## Ba7.99Ga15.80Cu0.033Sn30.16 (I-43m, 3.5e+19 carriers per cm³, type-VIII clathrate, n-type, Hall, 300 K)
Experimental results
electron mobility: 57 cm²/(V s)

## Ag (Hall, 298 K)
Experimental results
electron mobility: 52 cm²/(V s)

## ZnO (P63mc, film, wurtzite, in the basal plane, Hall, 300 K)
Experimental results
electron mobility: 70 cm²/(V s)

## GaAs (film, 1.6e+13 carriers per cm³, undoped n-type epitaxial layer, 5 kG, Hall, 300 K)
Experimental results
electron mobility: 8200 cm²/(V s)

## BaSnO3 (La-doped, approximate value, 298 K)
Experimental results
electron mobility: 320 cm²/(V s)

## C (Fd-3m, film, diamond, P-doped, 1e18 cm-3 phosphorus, Hall, 300 K)
Experimental results
electron mobility: 330 cm²/(V s)

## Ge (solid at the melting point)
Experimental results
electron mobility: 370 cm²/(V s)

## AlAs (F-43m, zincblende, single crystal layer, impurity-limited, 77 K)
Experimental results
electron mobility: 18 cm²/(V s)

## Sm0.1Co4Sb12 (1.3e+20 carriers per cm³, filled skutterudite, nominal filling, 2.6% void occupancy found)
Experimental results
electron mobility: 8.6 cm²/(V s)

## Bi2Se3 (2.1e+19 carriers per cm³, n-type, in the basal plane, Hall, 300 K)
Experimental results
electron mobility: 809 cm²/(V s)

## MoSe2 (n-type, 298 K)
Experimental results
electron mobility: 15 cm²/(V s)

## Mg2Si (Fm-3m, antifluorite)
Experimental results
electron mobility: 400 cm²/(V s)

## ZnO (P63mc, 3.6e+16 carriers per cm³, wurtzite, n-type, melt/flux-grown bulk crystal, Hall, 77 K)
Experimental results
electron mobility: 298 cm²/(V s)

## GaAs (3.1e+07 carriers per cm³, semi-insulating, LEC-grown wafer, Hall)
Experimental results
electron mobility: 7150 cm²/(V s)

## In2O3 (film, Ga-doped, sol-gel, Hall)
Experimental results
electron mobility: 1.4 cm²/(V s)

## InSb (zero-field ohmic, impurity-limited, sample 1, drift, 77 K)
Experimental results
electron mobility: 230000 cm²/(V s)

## SnS (1.7e+18 carriers per cm³, n-type, S-deficient SnS1-x (Sn:S about 1:0.96), 298 K)
Experimental results
electron mobility: 92 cm²/(V s)

## Cd2SnO4 (film, 4e+20 carriers per cm³, n-type, DC reactively sputtered, at resistivity minimum, approximate)
Experimental results
electron mobility: 35 cm²/(V s)

## ZnO (P63mc, wurtzite, n-type, phonon-limited, 298 K)
Experimental results
electron mobility: 200 cm²/(V s)

## SnO2 (n-type)
Experimental results
electron mobility: 250 cm²/(V s)

## SiC (P63mc, 1e+16 carriers per cm³, 4H, n-type, donor doping 1e16 cm-3, in the basal plane, 300 K)
Experimental results
electron mobility: 800 cm²/(V s)

## InN (film, 3e+16 carriers per cm³, n-type, reactively sputtered on glass or silicon, 150 K)
Experimental results
electron mobility: 5000 cm²/(V s)

## InP (representative value, 298 K)
Experimental results
electron mobility: 4500 cm²/(V s)

## Hg0.91Mn0.09Te (3e+16 carriers per cm³, optical mobility from free-carrier fit, 295 K)
Experimental results
electron mobility: 49000 cm²/(V s)